Values from experiment

According to lab measurements, CeCu9.92Mn1.08 (Ce(Mn0.55Ni0.45)11 type, approximate composition, Mn-poor limit) has a unit cell of a = 8.353 Å, c = 4.945 Å. According to lab measurements, TbCo3H1.8 has a unit cell of a = 5.01 Å, c = 26.74 Å.